Experimental results

- ZnSe (F-43m, at 4700 nm, zincblende, d14): second-harmonic coefficient (measured) 20 pm/V
- LiNbO3 (at 852 nm, d31, absolute value, congruent (Li/Nb = 0.946)): second-harmonic coefficient (measured) 4.8 pm/V
- PbNb4O11 (at 1064.2 nm, d33): second-harmonic coefficient (measured) 10 pm/V
- AgGaS2 (at 1064 nm, tetragonal, d36, relative to quartz d11): second-harmonic coefficient (measured) 19 pm/V
- Te (at 28000 nm, trigonal, d11): second-harmonic coefficient (measured) 570 pm/V
- K3MoOS3Cl (at 1320 nm, orthorhombic, d24, magnitude; sign opposite to d33): second-harmonic coefficient (measured) 1.1 pm/V
- ZnGeP2 (given as d_NL): second-harmonic coefficient (measured) 75 pm/V
- HIO3 (α, d14): second-harmonic coefficient (measured) 6.6 pm/V
- ZnS (at 1058 nm, hexagonal, d33): second-harmonic coefficient (measured) 14 pm/V
- KNbO3 (at 1064 nm, d232): second-harmonic coefficient (measured) 14 pm/V
- GaSe (d22): second-harmonic coefficient (measured) 88 pm/V
- BeSO4(H2O)4 (at 532 nm, tetragonal, d36): second-harmonic coefficient (measured) 0.24 pm/V